VCo3 (P-6m2) by measurement -> unit cell a = 5.032 Å, c = 12.27 Å
LiTmS2 (R-3m, α-NaFeO2 type) by measurement -> unit cell a = 3.829 Å, c = 18.48 Å